Laboratory data

Researchers measured Pd0.58In0.42 (Curie-Weiss fit with added temperature-independent term) and found that its Curie-Weiss temperature is 0 K.
Researchers measured K2AgF4 (α, layered perovskite) and found that its Curie-Weiss temperature is 26 K.
When UOS (P4/nmm, PbFCl type, Curie-Weiss fit below 450 K transition) is measured, the Curie-Weiss temperature is -51 K.
Researchers measured CuS (fit below 100 K) and found that its Curie-Weiss temperature is -25 K.
When RbNiF3 (6H) is measured, the Curie-Weiss temperature is -300 K.
When Fe (β2, Curie-Weiss fit over 1101-1193 K, 1101 to 1193 K) is measured, the Curie-Weiss temperature is 1063 K.
Researchers measured Fe0.01Cu0.99 (approximate, spin-glass alloy) and found that its Curie-Weiss temperature is 0 K.
Researchers measured Cu3Mg(OH)6Cl2 (P-3m1, haydeeite, x about 1 in Cu(4-x)Mgx(OH)6Cl2) and found that its Curie-Weiss temperature is 20.6 K.
When CoCl2 (along c) is measured, the Curie-Weiss temperature is -35.2 K.
When TbPO4 (Curie-Weiss fit above TN, along c) is measured, the Curie-Weiss temperature is -6 K.
Researchers measured Gd5Si4 (orthorhombic) and found that its Curie-Weiss temperature is 349 K.
When CrS (approximate, fit above 560 K) is measured, the Curie-Weiss temperature is -800 K.